Measurements on Pb(Mg0.3333Nb0.6667)0.62Ti0.38O3 (effective coefficient r_c, not a single tensor component) yield a Pockels coefficient of 42.8 pm/V.
By experiment, one obtains for Sr0.61Ba0.39Nb2O6 (at 514 nm, r113 (r13), 298 K) a Pockels coefficient of 47 pm/V.
Measurements on KH2PO4 (at 633 nm, tetragonal -42m, r63, unclamped) yield a Pockels coefficient of 11 pm/V.
By experiment, one obtains for Sr0.75Ba0.25Nb2O6 (at 633 nm, 4mm, effective rc, unclamped) a Pockels coefficient of 1400 pm/V.
By experiment, one obtains for GaAs (at 2000 nm, r41, unclamped) a Pockels coefficient of -1.51 pm/V.
Measurements on RbTiOAsO4 (at 633 nm, r23) yield a Pockels coefficient of 17.5 pm/V.
By experiment, one obtains for CuGaS2 (at 633 nm, r41, unclamped) a Pockels coefficient of 1.76 pm/V.
Measurements on LiTaO3 (at 633 nm, rc, unclamped) yield a Pockels coefficient of 22 pm/V.
By experiment, one obtains for GaAs (F-43m, at 10600 nm, zincblende, r41, unclamped, printed without sign) a Pockels coefficient of 1.3 pm/V.
By experiment, one obtains for Bi12GeO20 (r41) a Pockels coefficient of 3.3 pm/V.
By experiment, one obtains for (PbMg0.3333Nb0.6667O3)0.67(PbTiO3)0.33 (effective coefficient r_c, poled along <001>, 298 K) a Pockels coefficient of 182 pm/V.
By experiment, one obtains for Pb0.88La0.12(Zr0.40Ti0.60)0.97O3 (ceramic, linear coefficient r_c) a Pockels coefficient of 120 pm/V.
By experiment, one obtains for CdTe (at 1060 nm, r41) a Pockels coefficient of 5.5 pm/V.
Measurements on Sr0.25Ba0.75Nb2O6 (at 633 nm, 4mm, effective rc, clamped) yield a Pockels coefficient of 41 pm/V.
Measurements on LiNbO3 (at 633 nm, 3m, r22, unclamped) yield a Pockels coefficient of 7 pm/V.
By experiment, one obtains for BaB2O4 (at 1064 nm, β, r22 (printed as d22), effective) a Pockels coefficient of 2.2 pm/V.
By experiment, one obtains for Ag3AsS3 (at 633 nm, proustite, r22, unclamped) a Pockels coefficient of 1.05 pm/V.
Measurements on CdSe (at 3390 nm, hexagonal, r13, unclamped) yield a Pockels coefficient of 1.8 pm/V.
Measurements on CdS (at 3390 nm, hexagonal 6mm, rc = r33 - (no/ne)^3 r13, unclamped) yield a Pockels coefficient of 6.4 pm/V.
Measurements on Bi4(GeO4)3 (at 630 nm, cubic (-43m), r41) yield a Pockels coefficient of 1 pm/V.
By experiment, one obtains for LiIO3 (at 630 nm, point group 6, r41, clamped) a Pockels coefficient of 1.4 pm/V.
By experiment, one obtains for LiNbO3 (at 633 nm, 3m, r13, unclamped (low frequency)) a Pockels coefficient of 10 pm/V.
By experiment, one obtains for BaTiO3 (at 546 nm, tetragonal, r13 (= r23)) a Pockels coefficient of 8 pm/V.
By experiment, one obtains for LiNbO3 (at 633 nm, r22, low frequency (unclamped)) a Pockels coefficient of 7 pm/V.